Laboratory data

By experiment, one obtains for Se (highest-purity specimen, along c, 100 K) a thermal conductivity of 8 W/(m K).
By experiment, one obtains for ThO2 (293 K) a thermal conductivity of 10.1 W/(m K).